According to lab measurements, Ce2SnSe4 (orthorhombic) has a unit cell of a = 11.8 Å, b = 14.05 Å, c = 4.12 Å.
According to lab measurements, SiC (α, wurtzite) has a unit cell of a = 3.08 Å.
According to lab measurements, Np (β, tetragonal, phase stable at 278-540 C) has a unit cell of a = 4.9 Å, c = 3.39 Å.
According to lab measurements, Lu2O2S (P-3m1, La2O3 type) has a unit cell of a = 3.709 Å, c = 6.486 Å.
According to lab measurements, Sn (I41/amd, powder, β, 308 K) has a unit cell of a = 5.833 Å, c = 3.183 Å.
According to lab measurements, Na4Hf(SO4)4(H2O)2 has a unit cell of a = 8.786 Å, b = 9.907 Å, c = 17.73 Å.
According to lab measurements, LiBH4 (orthorhombic, 298 K) has a unit cell of b = 4.434 Å.
According to lab measurements, CrPO4 (orthorhombic) has a unit cell of a = 6.11 Å, b = 7.77 Å, c = 5.15 Å.
According to lab measurements, NaAlMn(SO4)3 (R-3, Fe2(SO4)3 type, rhombohedral) has a unit cell of a = 8.342 Å, c = 22.19 Å.
In the laboratory, Al9Mn3Si (P63/mmc, β, hexagonal) shows a unit cell of a = 7.5 Å, c = 7.772 Å.
In the laboratory, LiTb(SO4)2 (P42/mnm, powder, β) shows a unit cell of a = 7.613 Å, c = 5.53 Å.
According to lab measurements, Bi12SiO20 (cubic) has a unit cell of a = 10.1 Å.
In the laboratory, SiO2 (high tridymite, orthorhombic, 473 K) shows a unit cell of a = 8.74 Å, b = 5.05 Å, c = 8.24 Å.
In the laboratory, C (monolayer, graphene) shows a unit cell of a = 2.456 Å.
In the laboratory, Na2Th(SO4)3(H2O)6 shows a unit cell of a = 5.567 Å, b = 16.81 Å, c = 15.76 Å.
According to lab measurements, Na2TbO3 (β, hexagonal cell) has a unit cell of a = 3.35 Å, c = 16.41 Å.
In the laboratory, ScVTe2O8 shows a unit cell of a = 7.977 Å, b = 5.087 Å, c = 16.565 Å.
In the laboratory, Cr (Im-3m, bcc, 298 K) shows a unit cell of a = 2.884 Å.
According to lab measurements, Fe(NH3)6(BF4)2 (J1_1 type) has a unit cell of a = 11.36 Å.
In the laboratory, SrTm2S4 (CaFe2O4 type) shows a unit cell of a = 11.8 Å, b = 14.17 Å, c = 3.94 Å.
According to lab measurements, MgLa (Pm-3m, CsCl type) has a unit cell of a = 3.97 Å.
According to lab measurements, Hf0.969Zr0.031 (high-temperature phase, not the room-temperature hexagonal form, 2273 K) has a unit cell of a = 3.609 Å.
In the laboratory, VOSeO3(H2O) (triclinic) shows a unit cell of a = 5.969 Å, b = 6.155 Å, c = 6.349 Å.
According to lab measurements, Y2GdSbO7 (Fd-3m, pyrochlore) has a unit cell of a = 10.507 Å.